{"formula": "GdTiO3 (collinear)", "source": "experimental", "magnetic order": "ferrimagnetic"}